Experimental results

Al (1 g load, annealed, automatic loading, mean of 10) | experimental | microindentation hardness 19.1 kgf/mm²
TiC (120 g load, approximate value) | experimental | microindentation hardness 2600 kgf/mm²
Ni3B | experimental | microindentation hardness 1190 kgf/mm²
Cu86.3Al11.7Ti1.3Zr0.70 (polycrystal, solid solution, homogenized at 800 C and quenched) | experimental | microindentation hardness 260 kgf/mm²
Mo2C (β, hexagonal) | experimental | microindentation hardness 1500 kgf/mm²
MnB2 | experimental | microindentation hardness 1700 kgf/mm²
AlSb (F-43m, sphalerite, 50 g load) | experimental | microindentation hardness 400 kgf/mm²
VC (120 g load, approximate value) | experimental | microindentation hardness 2600 kgf/mm²
CoAsS (cobaltite, natural mineral, mean value) | experimental | microindentation hardness 1200 kgf/mm²
Fe20Cr20Mn20Ni20Co20 (approximate value, 10 gf load) | experimental | microindentation hardness 300 kgf/mm²
NbB (orthorhombic, 50 g load) | experimental | microindentation hardness 2200 kgf/mm²
CrN0.99 (Fm-3m, B1, 50 g load) | experimental | microindentation hardness 1083 kgf/mm²
TaC (50 g load) | experimental | microindentation hardness 1800 kgf/mm²
MgZn (25 g load, platelets in alloy solidified by rapid pressurization, 54.6 at.% Zn) | experimental | microindentation hardness 314 kgf/mm²
Mo2C (50 g load) | experimental | microindentation hardness 1500 kgf/mm²
OsSi2 | experimental | microindentation hardness 1950 kgf/mm²